Experimental results

formula	refractive index (lab-measured)
(NH4)2MnCl4(H2O)2 (at 589 nm, least principal value)	1.607
Te (at 8500 nm, in the basal plane, 298 K)	4.801